Laboratory data

PtNFe3 by measurement -> magnetic order ferromagnetic
La0.9Ce0.1Fe12B6 (R-3m, rhombohedral) by measurement -> magnetic order antiferromagnetic
Fe2SiS4 (Pnma, olivine, antiferromagnetic between 32 and 126 K) by measurement -> magnetic order ferrimagnetic
Lu2Ru2O7 (Fd-3m, pyrochlore, canted) by measurement -> magnetic order antiferromagnetic